Experiment gives KCd(NCO)3 a unit cell of a = 9.993 Å, b = 3.671 Å, c = 18.354 Å.